Measurements on RbCuF3 (powder, tetragonal distorted perovskite, larger tetragonal cell, 298 K) yield a unit cell of a = 6.001 Å, c = 7.894 Å. Measurements on Nb0.958O0.042 (oxygen dissolved in Nb wire) yield a unit cell of a = 3.317 Å. By experiment, one obtains for Cs2FeF5(H2O) (298 K) a unit cell of a = 10.361 Å, b = 8.266 Å, c = 8.401 Å. By experiment, one obtains for SmBa2Cu3O7 (nominal O7) a unit cell of b = 3.894 Å.